Values from experiment

SbI3 (290 K) | measured | density 4.9 g/cm³
Pd2Si (P-62m, Fe2P type) | measured | density 9.6 g/cm³
CdP4 (monoclinic) | measured | density 3.9 g/cm³
Na4Mn4Ti5O18 (Pbam, orthorhombic) | measured | density 3.9 g/cm³
NbV2O5F (P42/mnm, rutile, X-ray density) | measured | density 5 g/cm³
Er (hexagonal, 81 K) | measured | density 9.1 g/cm³
Be (given as specific gravity, 293 K) | measured | density 1.8 g/cm³
Pb31Cu24Cl62(OH)48 (I4/mmm, pseudoboleite, specific gravity) | measured | density 4.8 g/cm³